According to lab measurements, BaF2 (cubic, adiabatic, 298 K) has an elastic constant C44 of 25 GPa. In the laboratory, ZnS (P63mc, α (B4), 298 K) shows an elastic constant C44 of 28.85 GPa. In the laboratory, La2CuO4 (orthorhombic, axis 3 normal to Cu-O planes; in-plane axes 1 and 2 not distinguished, 297 K) shows an elastic constant C44 of 65.6 GPa. In the laboratory, NaBr shows an elastic constant C44 of 10 GPa. In the laboratory, Y3Al5O12 (garnet, 300 K) shows an elastic constant C44 of 115.1 GPa. According to lab measurements, LiCsSO4 (orthorhombic, 298 K) has an elastic constant C44 of 10.9 GPa. In the laboratory, PbTe (adiabatic, 298 K) shows an elastic constant C44 of 13 GPa. According to lab measurements, VC0.75 (film, 298 K) has an elastic constant C44 of 136 GPa. In the laboratory, TlBr (180 K) shows an elastic constant C44 of 8.67 GPa. According to lab measurements, InSb (293 K) has an elastic constant C44 of 30.2 GPa. In the laboratory, BaTiO3 (cubic, 423 K) shows an elastic constant C44 of 108.23 GPa. According to lab measurements, YB66 (Fm-3c, at 60 MHz, 300 K) has an elastic constant C44 of 160 GPa. According to lab measurements, Y3Al5O12 (cubic (YAG)) has an elastic constant C44 of 115 GPa. According to lab measurements, CsI (293 K) has an elastic constant C44 of 6.3 GPa. In the laboratory, KBr (293 K) shows an elastic constant C44 of 5.06 GPa. According to lab measurements, PbSe (Fm-3m, rock salt, 195.8 K) has an elastic constant C44 of 16.42 GPa. According to lab measurements, ZnTe (F-43m, B3, 295 K) has an elastic constant C44 of 31.3 GPa. In the laboratory, LiBr (Fm-3m, NaCl structure, adiabatic, extrapolated to 0 K, 0 K) shows an elastic constant C44 of 20.52 GPa. According to lab measurements, KNO3 (293 K) has an elastic constant C44 of 6.7 GPa. According to lab measurements, Ba2NaNb5O15 (orthorhombic 2mm) has an elastic constant C44 of 65 GPa. In the laboratory, BeO (bromellite) shows an elastic constant C44 of 147.7 GPa. According to lab measurements, Al (fcc, 298 K) has an elastic constant C44 of 28 GPa. In the laboratory, (Fe0.46Mn0.54)3Al2Si3O12 (Ia-3d, garnet) shows an elastic constant C44 of 94.8 GPa. In the laboratory, GaP (F-43m, zincblende, n-type, 1-8e16 cm-3, 300 K) shows an elastic constant C44 of 70.47 GPa.